compound & method & band gap [eV] \\
\hline
ZnAl2S4 (Fd-3m, spinel) & experiment & 3.42 \\
ZnTe (cubic) & experiment & 2.15 \\
GaN (unstrained, undoped, free-exciton photoluminescence, 2 K) & experiment & 3.5 \\
Al0.4Ga0.6As & experiment & 2.0 \\
Te (amorphous, electrical (thermal) gap, conductivity versus temperature) & experiment & 0.87 \\
AlSb (300 K) & experiment & 1.62 \\
GaN (F-43m, zincblende, direct, extrapolated to 0 K, 0 K) & experiment & 3.28 \\
InP & experiment & 1.28 \\
Si (165 K) & experiment & 1.15 \\
Ne (film, solid, j = 3/2 exciton series limit, synchrotron transmission and reflection, 8 K) & experiment & 21.58 \\
RuTe2 (thermal gap) & experiment & 0.25 \\
Cd3In2Te6 & experiment & 1.3 \\
MgO (probably from optical gap) & experiment & 8.0 \\
Tl2GeSe3 (triclinic) & experiment & 1.7 \\
GaAs (intrinsic, 300 K) & experiment & 1.47 \\
GaAs0.6P0.4 (approximate value) & experiment & 1.9 \\